Laboratory data

Pb0.64Bi0.36Ti0.64Sc0.36O3 (ceramic, perovskite) | lab-measured | ferroelectric Curie temperature 450 °C
BaTiO3 (tetragonal to cubic transition) | lab-measured | ferroelectric Curie temperature 130 °C